{"formula": "ZnS (component not stated; the one relevant to Pockels cells)", "source": "experimental", "Pockels coefficient [pm/V]": 2.1}
{"formula": "KH2PO4 (at 546 nm, r41, unclamped)", "source": "experimental", "Pockels coefficient [pm/V]": 8.77}
{"formula": "Ba3(B3O6)2 (at 633 nm, β, r113 (r13), unclamped, 293 K)", "source": "experimental", "Pockels coefficient [pm/V]": 0.27}
{"formula": "HgS (at 633 nm, trigonal (class 32), r11, clamped)", "source": "experimental", "Pockels coefficient [pm/V]": 3.1}
{"formula": "CdS (at 1150 nm, wurtzite, r33, unclamped)", "source": "experimental", "Pockels coefficient [pm/V]": 3.2}
{"formula": "BaTiO3 (P4mm, tetragonal, r42, approximate; literature values vary widely)", "source": "experimental", "Pockels coefficient [pm/V]": 820}
{"formula": "CdTe (at 1000 nm, main component)", "source": "experimental", "Pockels coefficient [pm/V]": 4.5}
{"formula": "K2Ni2(SO4)3 (langbeinite, r41, unclamped, 453 to 642 nm)", "source": "experimental", "Pockels coefficient [pm/V]": 1}
{"formula": "ZnSe (at 546 nm, zincblende, r41, unclamped)", "source": "experimental", "Pockels coefficient [pm/V]": 2}
{"formula": "AgGaSe2 (at 1150 nm, r63, unclamped)", "source": "experimental", "Pockels coefficient [pm/V]": 3.9}
{"formula": "LiNbO3 (effective rc)", "source": "experimental", "Pockels coefficient [pm/V]": 22}
{"formula": "GaAs (cubic, -43m, r41, unclamped, at 3.39 and 10.6 um)", "source": "experimental", "Pockels coefficient [pm/V]": 1.6}
{"formula": "Ba0.7Sr0.3TiO3 (film, linear coefficient r, field increasing)", "source": "experimental", "Pockels coefficient [pm/V]": 110}
{"formula": "Ba0.8Na0.4Nb2O6 (at 633 nm, r33, clamped)", "source": "experimental", "Pockels coefficient [pm/V]": 29.5}
{"formula": "BaTiO3 (r51, clamped)", "source": "experimental", "Pockels coefficient [pm/V]": 820}
{"formula": "ZnTe (at 633 nm, r41)", "source": "experimental", "Pockels coefficient [pm/V]": 4.04}
{"formula": "RbH2PO4 (tetragonal, r63, unclamped)", "source": "experimental", "Pockels coefficient [pm/V]": 14.3}
{"formula": "LiIO3 (hexagonal, r13, 298 K)", "source": "experimental", "Pockels coefficient [pm/V]": 4.1}
{"formula": "Ba0.25Sr0.75Nb2O6 (at 633 nm, r33, low frequency, unclamped)", "source": "experimental", "Pockels coefficient [pm/V]": 1340}
{"formula": "NH4H2PO4 (tetragonal, point group -42m, r63, clamped)", "source": "experimental", "Pockels coefficient [pm/V]": 4.1}
{"formula": "KH2PO4 (r41)", "source": "experimental", "Pockels coefficient [pm/V]": 8}
{"formula": "InP (F-43m, zincblende)", "source": "experimental", "Pockels coefficient [pm/V]": 1.45}
{"formula": "(NH4)H2PO4 (at 633 nm, r41, unclamped)", "source": "experimental", "Pockels coefficient [pm/V]": 23.41}
{"formula": "BaTiO3 (r33, tetragonal 4mm)", "source": "experimental", "Pockels coefficient [pm/V]": 80}